Experiment gives GdMnSi (dilute 119Sn impurity in host; relative to room-temperature CaSnO3 source, for Sn, 5 K) an isomer shift of 1.97 mm/s. Experiment gives Be3Al2Si6O18 (P6/mcc, powder, beryl (emerald), against alpha-Fe; dilute Fe2+ impurity at Be site, natural Goiás emerald, for Fe, 298 K) an isomer shift of 0.95 mm/s. Experiment gives FeSe (NiAs type, relative to stainless steel, octahedral Fe2+, includes second-order Doppler shift, for Fe) an isomer shift of 0.56 mm/s. Experiment gives FeCl3 (against stainless steel source at room temperature, for Fe, 77 K) an isomer shift of 0.65 mm/s. Experiments find that Fe3S4 (greigite, relative to metallic Fe, sextet 2 of 2, for Fe, 298 K) has an isomer shift of 0.42 mm/s. Experiment gives EuPt2 (153Eu 97-keV transition, relative to Eu2O3, for Eu, 4.2 K) an isomer shift of 9.4 mm/s. Experiment gives CuAlTe2 (against ZnTe source, for Te) an isomer shift of 0.1 mm/s. Experiments find that I2Cl4Br2 (relative to ZnTe, 129I centre shift, second of two iodine sites, for I) has an isomer shift of 2.82 mm/s. Experiment gives Fe0.28TaS2 (relative to iron metal, for Fe, 300 K) an isomer shift of 0.83 mm/s. Experiments find that FeAsS (arsenopyrite, relative to stainless steel, for Fe, 80 K) has an isomer shift of 0.35 mm/s. Experiments find that Ba0.1La0.9CoO3 (relative to Fe metal; low-energy line, low-spin trivalent and tetravalent sites, for Fe, 574 K) has an isomer shift of 0.12 mm/s. Experiment gives Sm2O3 (relative to 149Eu in EuF3 source, for Sm) an isomer shift of 0.04 mm/s. Experiment gives SmCo3FeB (6i site, relative to RhFe, for Fe, 298 K) an isomer shift of -0.16 mm/s. Experiments find that FeNb0.8W0.2O4 (Fe2+ doublet, relative to Rh matrix, for Fe, 77 K) has an isomer shift of 1.06 mm/s. Experiment gives Eu(NO3)3(H2O)6 (powder, relative to Eu2O3, for Eu, 298 K) an isomer shift of -0.92 mm/s. Experiments find that Fe0.33NbS2 (relative to Fe metal, for Fe, 300 K) has an isomer shift of 0.79 mm/s. Experiment gives Ni21Sn2B6 (tau boride, relative to Ni21Sn2B6 (Sn119) source, for Sn, 80 K) an isomer shift of -0.003 mm/s. Experiments find that Y3Al0.2Cr0.2Fe4.6O12 (Ia-3d, powder, garnet, against α-Fe at room temperature; tetrahedral (d) site, for Fe, 298 K) has an isomer shift of 0.11 mm/s. Experiment gives Fe2(PO4)O (α, Fe(II) site, relative to α-iron, for Fe, 100 K) an isomer shift of 1.197 mm/s. Experiments find that Na3Ir(NO2)4Cl2 (relative to Ir metal, for Ir, 4.2 K) has an isomer shift of -1.27 mm/s. Experiment gives SbCl3 (relative to Ca121mSnO3 at 4.2 K, for Sb, 78 K) an isomer shift of -14.16 mm/s. Experiment gives CePt2 (195Pt 130 keV transition, relative to Pt metal, for Pt, 4.2 K) an isomer shift of -1.61 mm/s. Experiments find that Sb2O3 (relative to 121SnO2; centre shift, including second-order Doppler term, for Sb, 78 K) has an isomer shift of -11.3 mm/s. Experiment gives AuBr3 (relative to Au/Pt source at 4.2 K, for Au, 4.2 K) an isomer shift of 0.48 mm/s.